| compound | heat capacity [J/(mol K)], experimental |
|---|---|
| Pb3(AsO4)2 (mean over range, previously fused, 286 to 370 K) | 274 |
| KMg3(AlSi3O10)F2 (phlogopite, 298.15 K) | 342.4 |
| CaF2 (273 K) | 66.64 |
| Ba (bcc, 293 K) | 26.4 |
| S (rhombic α, 298 K) | 22.6 |
| Ag (298 K) | 25.4 |
| Fe2O3 (R-3c, hematite, 298 K) | 103.5 |
| Au (approximate value, temperature nominal, 273 K) | 24.8 |
| SiO2 (amorphous, fused silica, 300 K) | 44.7 |
| Fe3O4 (magnetite, 298 K) | 148.55 |
| ZrSiO4 (I41/amd, zircon, 298 K) | 98.46 |
| W (mean over range, 273 to 373 K) | 26.2 |
| KBr | 52 |
| NaBO2 (298 K) | 66.63 |
| Cu3Al (298 K) | 96.4 |
| Al6Si2O13 (mullite, 298 K) | 326.1 |
| Ce (β, 298 K) | 26.94 |
| Sm2O3 (298 K) | 117.2 |
| Li (bcc, 298 K) | 24.7 |
| C (diamond, 298 K) | 5.85 |
| K2S (298.15 K) | 74.68 |
| Pb (Fm-3m, fcc, 298 K) | 26.5 |
| ThO2 (mean over 0-100 C, 273 to 373 K) | 60.6 |
| Ag2S (273 K) | 74.7 |
| Li (mean over the range, 273 to 373 K) | 24.4 |
| Gd | 37.3 |
| Na2S2O3(H2O)5 | 362.3 |
| AgI (298 K) | 56.82 |
| Fe | 26.26 |
| ZnSe (polycrystal, CVD) | 51.2 |
| S (α, 298 K) | 23.48 |
| CeB6 (298 K) | 103.31 |